Values from experiment

Measurements on Fe2SiO4 (orthorhombic orthosilicate) yield a melting point of 1205 °C.
By experiment, one obtains for GdS a melting point of 2027 °C.
By experiment, one obtains for AgGaGeS4 (orthorhombic, congruent, under equilibrium vapor pressure) a melting point of 848 °C.
By experiment, one obtains for LaCrO3 (perovskite) a melting point of 2500 °C.
By experiment, one obtains for K2Se4 a melting point of 205 °C.
By experiment, one obtains for Ba3Al2O6 a melting point of 1625 °C.
By experiment, one obtains for Na2B4O7 (orthorhombic) a melting point of 742 °C.
Measurements on SiHCl3 yield a melting point of -126.5 °C.
Measurements on Cu2GeTe3 (tetragonal) yield a melting point of 492 °C.
By experiment, one obtains for MnI2 a melting point of 613 °C.
Measurements on SbCl5 yield a melting point of 3.2 °C.
Measurements on Cl2 (solid) yield a melting point of -102 °C.